Measured properties

According to lab measurements, NaAlSi2O6(H2O) (analcime) has a density of 2.3 g/cm³. In the laboratory, Y2O3 (monoclinic) shows a density of 5.43 g/cm³. In the laboratory, KNO3 (saltpeter, orthorhombic, 283.75 K) shows a density of 2.11 g/cm³. According to lab measurements, SrI2 (Eu-doped) has a density of 4.55 g/cm³. In the laboratory, Ga(OH)3 (Im-3, söhngeite, X-ray density) shows a density of 3.847 g/cm³. According to lab measurements, ZnSeO3 (β) has a density of 4.71 g/cm³. According to lab measurements, Na3Fe(SO4)3(H2O)3 (P-3, ferrinatrite, calculated from unit cell) has a density of 2.55 g/cm³. In the laboratory, Cu2OCl2 (Fddd, melanothallite) shows a density of 4.08 g/cm³. In the laboratory, SiO2 (amorphous, quartz amorphised by fast-neutron irradiation) shows a density of 2.26 g/cm³. In the laboratory, Yb (Fm-3m, fcc, 298 K) shows a density of 6.9654 g/cm³. According to lab measurements, NaAlSi3O8 (high albite, 298 K) has a density of 2.61 g/cm³. In the laboratory, TaCl5 (monoclinic, 298 K) shows a density of 3.68 g/cm³. According to lab measurements, CaTa4O11 (P6322) has a density of 7.6 g/cm³. In the laboratory, GdB66 (cubic, theoretical density) shows a density of 2.68 g/cm³. In the laboratory, Na2Ni8(CO3)6(OH)6(H2O)6 (P63, kambaldaite, measured specific gravity) shows a density of 3.18 g/cm³. In the laboratory, Ca5(SiO4)2CO3 (P21/c, spurrite, calculated from X-ray cell) shows a density of 3.03 g/cm³.